Experimental results

Researchers measured Ga and found that its linear thermal expansion coefficient is 18.3 10⁻⁶/K.
When LiH (298 K) is measured, the linear thermal expansion coefficient is 29.6 10⁻⁶/K.
When Mn3Zn0.15Co0.85N (polycrystal, antiperovskite, mean below 250 K) is measured, the linear thermal expansion coefficient is 3.4 10⁻⁶/K.
When Cr2O3 (R-3c, corundum type, mean coefficient on heating, labelled alpha-1000; bulk linear, not along one axis) is measured, the linear thermal expansion coefficient is 7.9 10⁻⁶/K.